{"formula": "Ni (2p3/2, referenced to C1s = 284.6 eV, under thin surface oxide film, for Ni, 298 K)", "source": "lab-measured", "core-level binding energy [eV]": 852.1}
{"formula": "WO3 (O 1s, average of database entries, for O)", "source": "lab-measured", "core-level binding energy [eV]": 530.5}
{"formula": "Ag (3s, for Ag)", "source": "lab-measured", "core-level binding energy [eV]": 718}
{"formula": "SrMnO3 (P63/mmc, powder, hexagonal, 2p3/2, Mn3+ component, for Mn)", "source": "lab-measured", "core-level binding energy [eV]": 641.3}
{"formula": "NiAl3 (2p3/2, for Ni)", "source": "lab-measured", "core-level binding energy [eV]": 853.7}
{"formula": "Cu2ZnSnS4 (2p3/2, lower-energy of two Cu components, for Cu)", "source": "lab-measured", "core-level binding energy [eV]": 932.13}
{"formula": "Se (film, 3p3/2, for Se)", "source": "lab-measured", "core-level binding energy [eV]": 161.5}
{"formula": "Ca (2p3/2, relative to Fermi level, for Ca)", "source": "lab-measured", "core-level binding energy [eV]": 346.2}
{"formula": "Si (2p centroid, relative to valence band maximum, n-type, for Si)", "source": "lab-measured", "core-level binding energy [eV]": 98.95}
{"formula": "Na2CO3 (Na 1s, for Na)", "source": "lab-measured", "core-level binding energy [eV]": 1071.5}
{"formula": "Fe3Si (Fe 2p, for Fe)", "source": "lab-measured", "core-level binding energy [eV]": 708.5}
{"formula": "Cr2O3 (O 1s, for O)", "source": "lab-measured", "core-level binding energy [eV]": 531}
{"formula": "Rb (M3, for Rb)", "source": "lab-measured", "core-level binding energy [eV]": 239}
{"formula": "I (3d3/2, from valence band top, for I)", "source": "lab-measured", "core-level binding energy [eV]": 630.8}
{"formula": "Pt (4f5/2, for Pt)", "source": "lab-measured", "core-level binding energy [eV]": 74}
{"formula": "BaCO3 (film, 1s, for O)", "source": "lab-measured", "core-level binding energy [eV]": 532}
{"formula": "Fe7S8 (pyrrhotite, 2p3/2, for S)", "source": "lab-measured", "core-level binding energy [eV]": 161.25}
{"formula": "Er (3s, for Er)", "source": "lab-measured", "core-level binding energy [eV]": 2207}
{"formula": "WO3 (powder, O 1s, used as charge reference, for O, 298 K)", "source": "lab-measured", "core-level binding energy [eV]": 530.5}
{"formula": "Lu (4p1/2, for Lu)", "source": "lab-measured", "core-level binding energy [eV]": 412}
{"formula": "Ga (2p1/2, relative to Fermi level, for Ga)", "source": "lab-measured", "core-level binding energy [eV]": 1143.6}
{"formula": "Cu2O (2p3/2, for Cu)", "source": "lab-measured", "core-level binding energy [eV]": 932}
{"formula": "Mn (2p3/2, relative to Fermi level, for Mn)", "source": "lab-measured", "core-level binding energy [eV]": 638.7}
{"formula": "W (4d line, for W)", "source": "lab-measured", "core-level binding energy [eV]": 243.3}